Measured properties

AgF2 | experimental | formation enthalpy -365.44 kJ/mol
Hg2Br2 (tetragonal) | experimental | formation enthalpy -206.9 kJ/mol
BaH2 (slightly distorted hcp, 298 K) | experimental | formation enthalpy -171.5 kJ/mol
CaF2 (fluorite, 298.15 K) | experimental | formation enthalpy -1219.6 kJ/mol